Values from experiment

composition	spin-wave stiffness (lab-measured) [meV Å²]
Fe0.6Ni0.4 (293 K)	140
Co2FeSi	715